Measured properties

[measured] K5V3F14 (extrapolated to 0 K): saturation moment per atom = 0.0977 μB
[measured] Zn0.97Co0.03O (film, PLD film grown at low oxygen pressure, field 1 T, 290 K): saturation moment per atom = 0.00255 μB
[measured] Na5Cr3F14 (chiolite, 4.2 K): saturation moment per atom = 0.135 μB
[measured] Mn0.880Mg0.272Fe1.848O4.0286 (ceramic, extrapolated to 0 K from 77-293 K, 0 K): saturation moment per atom = 0.482 μB
[measured] Y3Fe5O12 (0 K): saturation moment per atom = 0.25 μB
[measured] Cu2MnAl (L21, spontaneous magnetisation at 4.2 or 5 K): saturation moment per atom = 1.03 μB
[measured] CoFe0.8Ga1.2O4 (spinel, quenched): saturation moment per atom = 0.434 μB
[measured] MgFe2O4 (Fd-3m, polycrystal, spinel, slowly cooled from 1200 C): saturation moment per atom = 0.103 μB
[measured] Cr0.2Ni0.7Fe2.1O4 (Fd-3m, spinel, 10 K): saturation moment per atom = 0.3334 μB
[measured] HfFe2 (Fd-3m, MgCu2 type): saturation moment per atom = 0.973 μB
[measured] Co2FeGa (Heusler): saturation moment per atom = 1.26 μB
[measured] Pr1.105Fe4B4 (magnetisation in 1.8 T, 4.2 K): saturation moment per atom = 0.165 μB
[measured] Mg1.2Fe1.6Ti0.2O4 (Fd-3m, polycrystal, spinel, quenched from 1200 C): saturation moment per atom = 0.289 μB
[measured] Li0.5Fe1.5GaO4 (spinel, quenched): saturation moment per atom = 0.469 μB
[measured] Y3Fe4.6Si0.4O12 (garnet, nominal composition, sample is cation-deficient, 0 K): saturation moment per atom = 0.16 μB
[measured] NiFe2O4 (Fd-3m, inverse spinel, spontaneous magnetisation at 0 K, 0 K): saturation moment per atom = 0.329 μB
[measured] BaFe12O19 (magnetoplumbite): saturation moment per atom = 0.625 μB
[measured] DyCu4Ag (F-43m, polycrystal, AuBe5 type, extrapolated to infinite field, 4.2 K): saturation moment per atom = 1.47 μB
[measured] Sm3Fe26.7V2.3H4.8 (C2/m, powder, 4.2 K): saturation moment per atom = 1.29 μB
[measured] DyAl2 (Fd-3m, C15): saturation moment per atom = 3.03 μB
[measured] YCo3FeB: saturation moment per atom = 0.717 μB
[measured] Fe3O4 (Fd-3m, spinel, natural magnetite): saturation moment per atom = 0.583 μB
[measured] Fe0.30Cr0.70 (as-cast alloy, printed per Fe atom, 5 K): saturation moment per atom = 0.54 μB
[measured] Ni2MnGa (film, extrapolated to 0 K, residual atomic disorder): saturation moment per atom = 0.875 μB
[measured] Pr2Fe6Co8BH3.6 (powder, extrapolated to 1/H = 0, 295 K): saturation moment per atom = 1.28 μB
[measured] Ni0.945V0.055: saturation moment per atom = 0.29 μB
[measured] TbCo4B (P6/mmm, CeCo4B type, 4.2 K): saturation moment per atom = 0.862 μB
[measured] K2Cr8O16: saturation moment per atom = 0.68 μB
[measured] La2NiMnO6 (film, double perovskite, on LaAlO3, grown at 800 mTorr O2, not fully ordered, 10 K): saturation moment per atom = 0.463 μB
[measured] Sc2MnIr5B2 (approximate): saturation moment per atom = 0.12 μB
[measured] ErAl3 (saturation reported difficult to reach): saturation moment per atom = 1.55 μB
[measured] Fe3O4: saturation moment per atom = 0.6 μB